- Hg (solid, along a, 227.7 K): resistivity (experimental) 23.5 μΩ cm